Values from experiment

According to lab measurements, CrK(SO4)2(H2O)12 (from Curie constant, for Cr) has an effective paramagnetic moment of 3.86 μB. In the laboratory, Tb0.2Dy0.8Al2 (average over both rare earths) shows an effective paramagnetic moment of 10.6 μB. In the laboratory, Pr7Ni3 (for Pr) shows an effective paramagnetic moment of 3.6 μB. According to lab measurements, EuFe4P12 (Im-3, filled skutterudite, per formula unit, voids possibly incompletely filled, for Eu) has an effective paramagnetic moment of 6.2 μB. In the laboratory, CuSO4(H2O)5 (perpendicular to tetragonal axis of crystalline field at Cu, for Cu) shows an effective paramagnetic moment of 1.8 μB. In the laboratory, MnS (α, for Mn) shows an effective paramagnetic moment of 5.6 μB. In the laboratory, Bi1.6Fe0.35Ti2O7 (Fd-3m, pyrochlore, oxygen-deficient, O7-δ; moment at the stated temperature, for Fe, 77 K) shows an effective paramagnetic moment of 4.59 μB. According to lab measurements, Fe4(Fe(CN)6)3(H2O)14.5 (per Fe outside the cyanide complex, for Fe) has an effective paramagnetic moment of 5.6 μB. According to lab measurements, SrFeO3 (for Fe) has an effective paramagnetic moment of 6.3 μB. According to lab measurements, UGaNi (polycrystal, modified Curie-Weiss fit, for U) has an effective paramagnetic moment of 2 μB. In the laboratory, LaSrCoO4 (powder, K2NiF4 type, Curie-Weiss fit above 600 K, for Co) shows an effective paramagnetic moment of 6.27 μB. In the laboratory, TbO2 (Fm-3m, for Tb) shows an effective paramagnetic moment of 7.8 μB.